Values from experiment

(Al2O3)4(H2O) (akdalaite) | experimental | microindentation hardness 1085 kgf/mm²
Co37.5Fe37.5B20Si5 (amorphous, as-quenched metallic glass) | experimental | microindentation hardness 920 kgf/mm²
Mo2C (50 g load, 293 K) | experimental | microindentation hardness 1950 kgf/mm²
Fe2Al5 | experimental | microindentation hardness 820 kgf/mm²
Mo2C (50 gf load) | experimental | microindentation hardness 1500 kgf/mm²
Cu1.6Ge1.4As1.2Se1.8 (F-43m, sphalerite) | experimental | microindentation hardness 430 kgf/mm²
CoSi (293 K) | experimental | microindentation hardness 1000 kgf/mm²
Mo5Si3 (tetragonal T1, 100 g load) | experimental | microindentation hardness 1170 kgf/mm²